Experimental results

[experimental] Ni (fcc): Young's modulus = 205.8 GPa